{"formula": "B (R-3m, β-B)", "source": "experimental", "elastic constant C14 [GPa]": 15}
{"formula": "Fe2O3 (R-3c, hematite, 298 K)", "source": "experimental", "elastic constant C14 [GPa]": -12}
{"formula": "SiO2 (quartz)", "source": "experimental", "elastic constant C14 [GPa]": 18}
{"formula": "CaCO3 (R-3c, calcite)", "source": "experimental", "elastic constant C14 [GPa]": -20}
{"formula": "Bi (trigonal, 293 K)", "source": "experimental", "elastic constant C14 [GPa]": 7.2}